{"formula": "SnTe (119Sn, against BaSnO3 at 300 K, for Sn)", "source": "experimental", "isomer shift [mm/s]": 3.441}
{"formula": "FeOOH (gamma, for Fe)", "source": "experimental", "isomer shift [mm/s]": 0.49}
{"formula": "Fe3(PO4)2(H2O)8 (relative to iron metal, Fe site 1, for Fe, 295 K)", "source": "experimental", "isomer shift [mm/s]": 1.21}
{"formula": "FeTe1.97 (powder, doublet I, relative to Co57 in Pd source, for Fe, 298 K)", "source": "experimental", "isomer shift [mm/s]": 0.31}
{"formula": "KICl4(H2O) (127I, relative to ZnTe, for I)", "source": "experimental", "isomer shift [mm/s]": -1.39}
{"formula": "AuTm (against Pt source; phase with no quadrupole splitting listed, for Au, 4.2 K)", "source": "experimental", "isomer shift [mm/s]": 6.51}
{"formula": "SnO (black, tetragonal, relative to alpha-Sn, for Sn)", "source": "experimental", "isomer shift [mm/s]": 0.71}
{"formula": "Er13.5Fe44.5B42 (relative to α-Fe, for Fe, 4.2 K)", "source": "experimental", "isomer shift [mm/s]": 0.18}
{"formula": "Sm2(SO4)3(H2O)8 (relative to SmF3, for Sm, 298 K)", "source": "experimental", "isomer shift [mm/s]": -0.01}
{"formula": "K4Fe(CN)6(H2O)3 (relative to metallic iron, for Fe, 143 K)", "source": "experimental", "isomer shift [mm/s]": 0.02}
{"formula": "YBa2Cu2.95Fe0.05O7 (relative to bcc Fe; component D-3 (Cu2 site); slow-cooled in air from 1193 K, oxygen content 7-x, for Fe, 298 K)", "source": "experimental", "isomer shift [mm/s]": 0.27}
{"formula": "K4Ru(CN)6 (relative to Ru metal, for Ru, 4.2 K)", "source": "experimental", "isomer shift [mm/s]": -0.22}
{"formula": "FeS2 (Pa-3, powder, pyrite, relative to alpha-Fe; inclusions in alabandite ore, for Fe, 298 K)", "source": "experimental", "isomer shift [mm/s]": 0.316}
{"formula": "K4Fe(CN)6(H2O)3 (relative to alpha-Fe; sign converted from source to absorber convention, for Fe, 298 K)", "source": "experimental", "isomer shift [mm/s]": -0.045}
{"formula": "Fe2O3 (maghemite (γ), relative to iron metal, for Fe, 297 K)", "source": "experimental", "isomer shift [mm/s]": 0.32}
{"formula": "Fe2O3(H2O)2 (relative to sodium nitroprusside (SNP), for Fe)", "source": "experimental", "isomer shift [mm/s]": 0.62}
{"formula": "Rb2CaFe(CN)6 (relative to metallic iron, for Fe, 80 K)", "source": "experimental", "isomer shift [mm/s]": -0.08}
{"formula": "Na5Fe(CN)5(SO3) (centre shift relative to sodium nitroprusside, low-spin Fe(II), for Fe)", "source": "experimental", "isomer shift [mm/s]": 0.22}
{"formula": "Sb2O3 (powder, orthorhombic, relative to SnO2 source, for Sb, 78 K)", "source": "experimental", "isomer shift [mm/s]": -11.33}
{"formula": "FeS2 (Pa-3, pyrite, relative to alpha-Fe, mineral in coal, for Fe, 298 K)", "source": "experimental", "isomer shift [mm/s]": 0.27}
{"formula": "YBa2(Cu0.95Fe0.05)3O7 (powder, relative to Fe metal; doublet B; similar for all Fe and oxygen contents, oxygen content nominal, for Fe)", "source": "experimental", "isomer shift [mm/s]": -0.09}
{"formula": "FeS (troilite, relative to metallic iron, for Fe, 300 K)", "source": "experimental", "isomer shift [mm/s]": 0.81}
{"formula": "I2 (against ZnTe, 129I scale, for I)", "source": "experimental", "isomer shift [mm/s]": 0.83}
{"formula": "ZnS (absorber, relative to 67Ga/ZnO source at 4.2 K, for Zn, 4.2 K)", "source": "experimental", "isomer shift [mm/s]": 0.0539}
{"formula": "Fe3O4 (magnetite, octahedral B site, against metallic iron, in mixture with iron niobates, for Fe, 298 K)", "source": "experimental", "isomer shift [mm/s]": 0.594}
{"formula": "K0.9Na0.1Al1.7Fe0.2Mg0.1AlSi3O10(OH)2 (mica, against Fe metal; octahedral Fe3+, 87% of area, for Fe, 298 K)", "source": "experimental", "isomer shift [mm/s]": 0.36}
{"formula": "CoFe2O4 (powder, relative to metallic iron, A (tetrahedral) site, 200-500 nm particles, for Fe, 298 K)", "source": "experimental", "isomer shift [mm/s]": 0.28}
{"formula": "Fe3O4 (magnetite, relative to α-Fe, octahedral B site, magnetite in rust formed in chloride solution, for Fe)", "source": "experimental", "isomer shift [mm/s]": 0.65}
{"formula": "FeNb0.8W0.2O4 (Fe3+ doublet, relative to Rh matrix, for Fe, 300 K)", "source": "experimental", "isomer shift [mm/s]": 0.3}
{"formula": "Fe8O8(OH)6SO4 (powder, schwertmannite, against metallic Fe, first doublet distribution, for Fe, 295 K)", "source": "experimental", "isomer shift [mm/s]": 0.33}
{"formula": "FeCl2 (relative to iron metal, for Fe, 4.2 K)", "source": "experimental", "isomer shift [mm/s]": 1.16}
{"formula": "Fe4(Fe(CN)6)3 (insoluble Prussian blue, high-spin Fe3+ site, relative to Fe metal, for Fe, 77 K)", "source": "experimental", "isomer shift [mm/s]": 0.49}